Task: give the experimental result for Bi2Sr2Ca2Cu3O10 (ceramic, Bi-2223, onset; zero resistance only near 63 K, some Bi-2212 present).
Answer: superconducting temperature 110 K

Task: give the experimental result for YBa2Cu3O6.9 (approximate, optimized oxygen content).
Answer: superconducting temperature 93 K

Q: What superconducting temperature has been measured for Tl2Ba2CaCu2O8 (film, zero resistance, c-axis oriented polycrystalline film on MgO)?
A: 102 K.

Task: give the experimental result for Ag7NO11 (cubic).
Answer: superconducting temperature 1.04 K